formula, source, linear thermal expansion coefficient [10⁻⁶/K]
"AlN (P63mc, wurtzite, along a)", measured, 5.27
"RbI (Fm-3m, NaCl structure, 800 K)", measured, 56.4
"Al2O3 (ceramic, commercial sintered ceramic)", measured, 8.5
"Yb0.25Y0.75Al3(BO3)4 (along c, 298 to 573 K)", measured, 9.7
"Mg2SiO4 (forsterite, along b, 150 K)", measured, 6.2
"PbI2 (hexagonal, along c, 298 K)", measured, 23.6
"Mg2Al4Si5O18 (ceramic, cordierite, porous, trace mullite, fired 1350 C 5 h, 293 to 873 K)", measured, 1.3
"ZnTe (F-43m, sphalerite, 75 K)", measured, 2.94